Values from experiment

## CdCr2S4
Measured results
magnetic order: ferromagnetic

## LuFeO3 (with slight ferromagnetic component)
Measured results
magnetic order: antiferromagnetic

## Fe2SiO4 (Pnma, fayalite, canted on M1, collinear on M2)
Measured results
magnetic order: antiferromagnetic

## FeCl2 (R-3m, CdCl2 type, metamagnetic, transition in field of about 11 kG)
Measured results
magnetic order: antiferromagnetic

## ErBa2Cu3O6.87 (YBa2Cu3O7 type, Er moments)
Measured results
magnetic order: antiferromagnetic

## U2N2Te (tetragonal)
Measured results
magnetic order: ferromagnetic

## Zn0.95Co0.05O (film, PLD film from alternating metal targets)
Measured results
magnetic order: ferromagnetic

## Fe2O3 (α, 77 K)
Measured results
magnetic order: antiferromagnetic

## Fe0.34TaS2
Measured results
magnetic order: ferromagnetic

## TbPtSn
Measured results
magnetic order: antiferromagnetic

## HoMnO3 (P63cm, hexagonal, Mn3+ sublattice)
Measured results
magnetic order: antiferromagnetic

## GdRu2Al10 (Cmcm, YbFe2Al10 type)
Measured results
magnetic order: antiferromagnetic

## BiFeO3 (R3c, canted G-type)
Measured results
magnetic order: antiferromagnetic

## UNi2Si2 (I4/mmm, ThCr2Si2 type, uncompensated ++- stacking along c, below 53 K)
Measured results
magnetic order: antiferromagnetic

## Ir0.22Mn0.78 (face-centred tetragonal)
Measured results
magnetic order: antiferromagnetic

## Fe3F8(H2O)2 (hexagonal bronze-type layers, weak ferromagnetism at low temperatures)
Measured results
magnetic order: antiferromagnetic

## La0.33Sr0.67FeO3
Measured results
magnetic order: antiferromagnetic

## Y(Co0.87Al0.13)2 (Laves phase)
Measured results
magnetic order: ferromagnetic

## CoTa3S6 (P6322)
Measured results
magnetic order: antiferromagnetic

## Ni3Mn (atomically ordered (superlattice) state)
Measured results
magnetic order: ferromagnetic

## YbMnO3 (perovskite)
Measured results
magnetic order: antiferromagnetic

## CuFe2O4 (inverse spinel)
Measured results
magnetic order: ferrimagnetic

## GdRh2Si2 (I4/mmm, ThCr2Si2 type)
Measured results
magnetic order: antiferromagnetic

## Fe2O3 (cubic spinel)
Measured results
magnetic order: ferrimagnetic